formula, source, effective paramagnetic moment [μB]
"CrBr2(NH3)2 (for Cr, 90 K)", experimental, 4.09